Values from experiment

[measured] Ca3Al2O6 (cubic, β form): density = 3.04 g/cm³
[measured] Mg3.5Al9Si1.5O20 (P21/c, sapphirine, calculated from X-ray cell): density = 3.486 g/cm³
[measured] Ni3N2: density = 7.52 g/cm³
[measured] PdO (P42/mmc, tetragonal): density = 8.22 g/cm³
[measured] Fe3S4 (Fd-3m, greigite): density = 4.08 g/cm³
[measured] CuFeS2 (I-42d, chalcopyrite, specific gravity): density = 4.2 g/cm³
[measured] ZnCO3 (298 K): density = 4.4 g/cm³
[measured] TiC (Fm-3m, NaCl (B1) type, theoretical density, 298 K): density = 4.944 g/cm³
[measured] Mg5(CO3)4(OH)2(H2O)4 (hydromagnesite, specific gravity): density = 2.25 g/cm³
[measured] NiAl2O4 (cubic, theoretical density): density = 4.45 g/cm³
[measured] Sr8Ag5Si9 (C222, distorted AlB2 type): density = 4.33 g/cm³
[measured] In2O3 (rhombohedral): density = 7.31 g/cm³
[measured] (PbO)3(H2O) (P4/mnc, tetragonal): density = 7.592 g/cm³
[measured] Co49Fe49V2: density = 8.15 g/cm³
[measured] SiO2 (amorphous, pressure-compacted vitreous silica, before annealing): density = 2.44 g/cm³
[measured] Np2C3: density = 12.785 g/cm³
[measured] NaAlSi2O6 (jadeite, natural gem, from specific gravity): density = 3.34 g/cm³
[measured] TiS2 (P-3m1): density = 3.24 g/cm³
[measured] Ge (listed as specific gravity): density = 5.323 g/cm³
[measured] La (P63/mmc, hcp, 298 K): density = 6.19 g/cm³
[measured] PbSO4: density = 6.29 g/cm³
[measured] TiO2 (anatase): density = 3.9 g/cm³
[measured] MgGeO3 (R-3, ilmenite): density = 4.97 g/cm³
[measured] Al3(UO2)4(PO4)4(OH)5(H2O)5 (triangulite, measured specific gravity): density = 3.7 g/cm³